Reported measurements

composition & method & refractive index \\
\hline
NaCl (Fm-3m, at 358.702 nm, rock salt, in air) & experiment & 1.5793 \\
Bi3.25La0.75Ti3O12 (film, at 532 nm) & experiment & 2.49 \\
Y2O3 (film, sputtered film, middle of transparent range) & experiment & 1.9 \\
FePO4(H2O)2 (at 589 nm, strengite, middle principal value) & experiment & 1.71 \\
AlOOH (Pnma, at 589 nm, diaspore, greatest principal value) & experiment & 1.747 \\
LaF3 (film, at 550 nm, evaporated, heated substrate) & experiment & 1.59 \\
Zn3(PO4)2(H2O)4 (at 589 nm, β-hopeite, least principal value) & experiment & 1.574 \\
Lu2SiO5 (emission peak 420 nm) & experiment & 1.82 \\
Ca6Si6O17(OH)2 (at 589 nm, xonotlite, greatest principal value) & experiment & 1.591 \\
SrTe (at 535 nm) & experiment & 2.46 \\
NH4H2PO4 (at 550 nm, wavelength approximate, along c) & experiment & 1.48 \\
(NH4)2S2O8 (P21/c, at 589 nm, least principal value) & experiment & 1.4981 \\
Si3N4 (amorphous, film, 75.4 nm single-layer film) & experiment & 1.95 \\
Al2O3 (film, visible range, approximate) & experiment & 1.63 \\
NaBeSi3O7(OH) (Pnma, at 589 nm, epididymite, optically positive sample, middle principal value) & experiment & 1.544 \\
CaCO3 (R-3c, at 589 nm, calcite, single value) & experiment & 1.6 \\